- Hg (solid, low-temperature value): Debye temperature (experimental) 71.9 K
- Mg2Al3 (R3m, β', calorimetric): Debye temperature (experimental) 373 K
- AgI (β, hexagonal): Debye temperature (experimental) 116 K
- Ca (calorimetric): Debye temperature (experimental) 229 K
- GeO2 (amorphous, low-temperature limit): Debye temperature (experimental) 309 K
- Ag (fcc, at T near the Debye temperature, diffraction): Debye temperature (experimental) 191 K
- Cd (from heat capacity at T near half the Debye temperature, calorimetric): Debye temperature (experimental) 165 K
- Ti0.7Ta0.3S2 (powder, from T^3 term, counting one atom per formula unit, calorimetric): Debye temperature (experimental) 190 K
- O2 (α, calorimetric): Debye temperature (experimental) 126 K
- La (calorimetric, 2 to 180 K): Debye temperature (experimental) 132 K
- Ni (fitted to heat capacity near half the Dulong-Petit value, calorimetric): Debye temperature (experimental) 375 K
- ZnO (effective value used for Mössbauer second-order Doppler shift): Debye temperature (experimental) 317 K
- C (Fd-3m, diamond, for T near half the Debye temperature, calorimetric): Debye temperature (experimental) 2050 K
- N2 (solid, isotope 14N2, 10 K): Debye temperature (experimental) 73 K
- B (Debye fit where cv is half the Dulong-Petit value, calorimetric): Debye temperature (experimental) 1250 K
- Ne (solid, low temperature limit): Debye temperature (experimental) 75 K
- Ba8Ni3.3Si42.7 (clathrate type-I, resistivity): Debye temperature (experimental) 560 K
- LiF (low-temperature limit, calorimetric): Debye temperature (experimental) 732 K
- Cu (from sound speed and density at standard temperature and pressure, elastic): Debye temperature (experimental) 315 K
- KCl (from heat capacity at T near half the Debye temperature, calorimetric): Debye temperature (experimental) 230 K
- La1.85Ba0.15CuO4 (nominal oxygen content, calorimetric): Debye temperature (experimental) 440 K
- Sn (low-temperature limit, calorimetric): Debye temperature (experimental) 199 K
- KBr (Fm-3m, rocksalt, low-temperature limit, calorimetric): Debye temperature (experimental) 174 K
- Nb (from liquid-helium-range heat capacity, calorimetric): Debye temperature (experimental) 275 K